| composition | diffusion prefactor D0 [cm²/s], measured |
|---|---|
| GaAs (for Au) | 0.001 |
| Nb (polycrystal, for Co, 1773 to 2373 K) | 0.74 |
| Ni (fcc, for D, 670 to 1280 K) | 0.00527 |
| Mo0.65W0.35 (for Mo, 1773 to 2673 K) | 6.9 |
| Bi2Se3 (C33, for Sb, 633 to 773 K) | 0.0018 |
| Ti (Im-3m, beta, for H, 873 to 1273 K) | 0.00195 |
| Ag (volume self-diffusion, for Ag) | 0.99 |
| Ag0.7Zn0.3 (110Ag tracer, for Ag, 773 to 973 K) | 0.29 |
| CdS (at 1 atm Cd pressure, varies as p(Cd)^(2/3), for Cd) | 7.3e-05 |
| UO2 (stoichiometric, tracer diffusion, for O) | 0.26 |
| Fe0.65Mn0.35 (γ, chemical interdiffusion coefficient, for Mn, 1283 to 1523 K) | 3.12 |
| Se (for Se, in the basal plane, 415 to 488 K) | 100 |
| Na (Im-3m, bcc, for Na) | 0.2 |
| Pb (for Pb) | 0.28 |
| Fe (Im-3m, bcc, paired with paramagnetic Q 261.5 kJ/mol, for Fe) | 11 |
| Ge (5e+19 carriers per cm³, p-type, for Ge, 1023 to 1143 K) | 25000 |
| Cu (for Zn) | 0.8 |
| Fe (γ, interstitial, for C, 1073 to 1373 K) | 0.0167 |
| Cu0.92Al0.08 (for Al, 1073 K) | 0.375 |
| Cr (for C, 873 to 1673 K) | 0.21 |
| MgO (Fm-3m, rock-salt, extrinsic, for O) | 2.5e-06 |
| Zr (α, high-temperature branch, solid solution, for O, 923 to 1773 K) | 16.5 |
| Cr0.273Ni0.727 (polycrystal, 25 wt% Cr, for Cr, 1273 to 1623 K) | 1.12 |
| Pb0.917Sn0.083 (for Pb) | 0.0027 |
| Si (interstitial, for Au, 573 to 1373 K) | 0.00024 |
| Cu (for O, 873 to 1223 K) | 0.075 |
| Zr0.986Sn0.014 (β, 1.8 wt% Sn, N solid solution range, for N, 1438 to 1913 K) | 0.011 |
| Nb (for N) | 0.01 |
| Si (for He, 1443 to 1480 K) | 0.11 |
| Cu0.557Zn0.443 (for Zn, 913 to 1143 K) | 0.031 |
| Ti (polycrystal, beta, for Sc, 1213 to 1863 K) | 0.004 |
| GaAs (for Fe, 1123 to 1423 K) | 0.042 |